Laboratory data

- BN (polycrystal, hexagonal, BN ceramic, at 10 kHz, 293 K): static permittivity (experimental) 4.4
- BaTiO3 (ceramic, fine-grained, grain size about 0.8 um): static permittivity (experimental) 4500
- Ca5Nb2TiO12 (Pnma, ceramic, orthorhombic perovskite, at microwave frequency (about 4 GHz)): static permittivity (experimental) 48
- ZnO (hexagonal, in the basal plane): static permittivity (experimental) 7.77
- BaSO4 (barite, at radio frequencies, along c): static permittivity (experimental) 7.88
- SiO2 (amorphous, at 1 MHz, commercial fused silica, 99.5% SiO2, 293 K): static permittivity (experimental) 3.8
- BaTiO3 (tetragonal perovskite, along c): static permittivity (experimental) 135
- NH4H2PO4 (45° Z-cut, along c): static permittivity (experimental) 14